- VSi2: density (measured) 4.63 g/cm³
- Zn4Sb3 (β, 298 K): density (measured) 6.36 g/cm³